Reported measurements

USi2 (body-centred tetragonal, approximate) was studied experimentally, and its melting point equals 1700 °C.
As measured, LaTe (Fm-3m, NaCl type) is found to have a melting point of 1800 °C.
As measured, CdSiO3 (monoclinic) is found to have a melting point of 1240 °C.
Pd0.6Ag0.4 was studied experimentally, and its melting point equals 1340 °C.